Cs₂SnAs₂Se₉
Bandgap: 1.45 eV

Cs
Bandgap: 0 eV